{"formula": "Cu3SbS4 (famatinite, 299 K)", "source": "experimental", "density [g/cm³]": 4.69}
{"formula": "SiO2 (low-temperature tridymite)", "source": "experimental", "density [g/cm³]": 2.31}
{"formula": "H2 (solid, solid at triple point, 13.803 K)", "source": "experimental", "density [g/cm³]": 0.0865}
{"formula": "VN (cubic, theoretical (X-ray) density)", "source": "experimental", "density [g/cm³]": 6.08}